- W (body-centered cubic): standard entropy (lab-measured) 8.04 cal/(mol K)
- As (298.15 K): standard entropy (lab-measured) 8.534 cal/(mol K)
- Mg (298 K): standard entropy (lab-measured) 7.8 cal/(mol K)
- Zr (298 K): standard entropy (lab-measured) 9.2 cal/(mol K)
- Al2SiO5 (Pnnm, andalusite, 298 K): standard entropy (lab-measured) 22.3 cal/(mol K)
- CuCr2O4 (298 K): standard entropy (lab-measured) 31 cal/(mol K)
- PdTe (298.15 K): standard entropy (lab-measured) 21.42 cal/(mol K)
- Cu5FeS4 (bornite, 298 K): standard entropy (lab-measured) 99.29 cal/(mol K)
- Li2SiO3 (298 K): standard entropy (lab-measured) 20 cal/(mol K)
- CaSO4 (anhydrite, insoluble form, 298 K): standard entropy (lab-measured) 25.5 cal/(mol K)
- La (Mg type, 298 K): standard entropy (lab-measured) 13.6 cal/(mol K)
- Pb3(PO4)2 (298 K): standard entropy (lab-measured) 84.4 cal/(mol K)
- SiO2 (tridymite IV, 298 K): standard entropy (lab-measured) 10.36 cal/(mol K)
- P2S5 (298 K): standard entropy (lab-measured) 45.62 cal/(mol K)
- Nd2S3 (298 K): standard entropy (lab-measured) 44.28 cal/(mol K)
- Ca3Si2O7(H2O)3 (298 K): standard entropy (lab-measured) 74.6 cal/(mol K)